According to lab measurements, CaTe has a formation enthalpy of -272.1 kJ/mol. In the laboratory, WO3 (298 K) shows a formation enthalpy of -836.8 kJ/mol. In the laboratory, Hg8K shows a formation enthalpy of -104.6 kJ/mol. According to lab measurements, AuF3 (298.15 K) has a formation enthalpy of -368 kJ/mol. According to lab measurements, ThCl4 (β, 298 K) has a formation enthalpy of -1186.3 kJ/mol. According to lab measurements, P (red, relative to white phosphorus, 298 K) has a formation enthalpy of -17.3 kJ/mol. In the laboratory, CaC2 (tetragonal, 298 K) shows a formation enthalpy of -62.8 kJ/mol. In the laboratory, Be(OH)2 (298 K) shows a formation enthalpy of -904 kJ/mol. In the laboratory, Cs2ZrCl6 (298 K) shows a formation enthalpy of -1992 kJ/mol. According to lab measurements, Al4La (β') has a formation enthalpy of -176 kJ/mol. In the laboratory, NaAlSiO4 (298 K) shows a formation enthalpy of -2094.7 kJ/mol. In the laboratory, NbC0.838 (298 K) shows a formation enthalpy of -125.7 kJ/mol. In the laboratory, S (monoclinic, relative to rhombic sulfur, 298.15 K) shows a formation enthalpy of 0.33 kJ/mol. According to lab measurements, PbCO3 (cerussite, 298 K) has a formation enthalpy of -700 kJ/mol. In the laboratory, InI (orthorhombic) shows a formation enthalpy of -116 kJ/mol. According to lab measurements, MgO (298.15 K) has a formation enthalpy of -601.5 kJ/mol.